- Ba(MnO4)2 (for Mn-O): bond length (experimental) 1.67 Å